CaV6O16(H2O)9 (P21/m, at 589 nm, hewettite, middle principal value) by measurement -> refractive index 2.18
K6Gd4(SO4)9(H2O)8 (at 589 nm, greatest principal value) by measurement -> refractive index 1.568
SrAlF4(OH)(H2O) (C2/c, at 589 nm, acuminite, least principal value) by measurement -> refractive index 1.451
PbS (average index) by measurement -> refractive index 3.91